Laboratory data

Q: What linear thermal expansion coefficient has been measured for ZrB2 (approximate, 298 to 1273 K)?
A: 6 10⁻⁶/K.

Task: give the experimental result for La (α, 298 K).
Answer: linear thermal expansion coefficient 4.9 10⁻⁶/K

Q: What linear thermal expansion coefficient has been measured for Te (P3121, along c)?
A: -1.6 10⁻⁶/K.

Task: give the experimental result for Ge22As20Se58 (amorphous).
Answer: linear thermal expansion coefficient 17 10⁻⁶/K

Task: give the experimental result for MgO (ceramic, periclase, mean up to 1000 C).
Answer: linear thermal expansion coefficient 14 10⁻⁶/K

Q: What linear thermal expansion coefficient has been measured for TiB2 (polycrystal, purity > 98%, 773 K)?
A: 7.9 10⁻⁶/K.

Q: What linear thermal expansion coefficient has been measured for Au (83 to 273 K)?
A: 13 10⁻⁶/K.

Task: give the experimental result for Pt (273.15 to 773.15 K).
Answer: linear thermal expansion coefficient 9.5 10⁻⁶/K

Task: give the experimental result for BeO (polycrystal, 298 K).
Answer: linear thermal expansion coefficient 6.3 10⁻⁶/K

Q: What linear thermal expansion coefficient has been measured for SiC (whiskers)?
A: 3.1 10⁻⁶/K.

Task: give the experimental result for Ag (electrodeposit).
Answer: linear thermal expansion coefficient 20 10⁻⁶/K

Task: give the experimental result for Mg2SiO4 (forsterite, along a).
Answer: linear thermal expansion coefficient 8.7 10⁻⁶/K